{"formula": "Mg2Al4Si5O18 (powder, cordierite, mean over range, relatively pure natural mineral prefired at 1100 C, 293 to 673 K)", "source": "experimental", "linear thermal expansion coefficient [10⁻⁶/K]": 1.8}
{"formula": "MgCr2O4 (298 to 1273 K)", "source": "experimental", "linear thermal expansion coefficient [10⁻⁶/K]": 7.9}
{"formula": "MgO (average)", "source": "experimental", "linear thermal expansion coefficient [10⁻⁶/K]": 14}
{"formula": "CaO (294 to 811 K)", "source": "experimental", "linear thermal expansion coefficient [10⁻⁶/K]": 13}
{"formula": "Al2O3 (along c, 200 to 273 K)", "source": "experimental", "linear thermal expansion coefficient [10⁻⁶/K]": 4.4}
{"formula": "Fe (519 K)", "source": "experimental", "linear thermal expansion coefficient [10⁻⁶/K]": 14}
{"formula": "Ge (700 K)", "source": "experimental", "linear thermal expansion coefficient [10⁻⁶/K]": 6.9}
{"formula": "Cd (electrodeposit)", "source": "experimental", "linear thermal expansion coefficient [10⁻⁶/K]": 30}